Reported measurements

Experiments find that InP has a microindentation hardness of 540 kgf/mm².